{"formula": "Pb(In0.5Nb0.5)0.24(Mg0.3333Nb0.6667)0.49Ti0.27O3 (perovskite, 3m, single-domain, [111]-poled, 298 K)", "source": "lab-measured", "piezoelectric coefficient d22 [pC/N]": -490}